composition, source, Néel temperature [K]
"SrHo2O4 (Pnma, powder, CaFe2O4 type)", experimental, 0.68